| formula | static permittivity, lab-measured |
|---|---|
| PbTiO3 (amorphous, film, approximate, DC magnetron sputtered, 298 K) | 120 |
| RbH2AsO4 (neither constant stress nor constant strain, along c) | 28.5 |